Researchers measured Fe(OH)3 (amorphous, 298 K) and found that its formation enthalpy is -197 kcal/mol.

When CoF3 (298 K) is measured, the formation enthalpy is -194 kcal/mol.